Laboratory data

By experiment, one obtains for GaAs (acceptor level of pair, irradiated and annealed, Zn-doped Te-compensated p-type, for Te_As-V_Ga pair) a defect level above the valence band of 0.07 eV.

Measurements on GaAs (H1 trap, apparent activation energy, suggested identity, for As vacancy-As interstitial pair) yield a defect level above the valence band of 0.25 eV.

By experiment, one obtains for Si (double donor, for Ti) a defect level above the valence band of 0.26 eV.

By experiment, one obtains for Si (film, VV(+) charge state, p-type epitaxial Si, for divacancy) a defect level above the valence band of 0.21 eV.

Measurements on GaP (acceptor, for Ni) yield a defect level above the valence band of 0.5 eV.

Measurements on YAlO3 (perovskite, Ti3+ level, approximate, for Ti) yield a defect level above the valence band of 4.2 eV.

By experiment, one obtains for GaAs (acceptor, Cu-related, site assignment disputed, for Cu) a defect level above the valence band of 0.15 eV.

By experiment, one obtains for GaN (C on N site, level of the yellow luminescence band at 2.1 eV, for C) a defect level above the valence band of 0.9 eV.

Measurements on InSb (acceptor, one of two Ag levels, for Ag) yield a defect level above the valence band of 0.056 eV.

By experiment, one obtains for SiC (R3m, 15R, acceptor, one of inequivalent lattice sites, for Al) a defect level above the valence band of 0.206 eV.

Measurements on Si (acceptor, optical ionisation energy, for Ga) yield a defect level above the valence band of 0.0723 eV.

By experiment, one obtains for Si (for interstitial carbon) a defect level above the valence band of 0.29 eV.